{"formula": "Pt", "source": "measured", "melting point [K]": 2050}
{"formula": "Cd0.55Mn0.45Te (zincblende)", "source": "measured", "melting point [K]": 1343}
{"formula": "NiS (α (hexagonal), incongruent)", "source": "measured", "melting point [K]": 1249}
{"formula": "YF3", "source": "measured", "melting point [K]": 1408}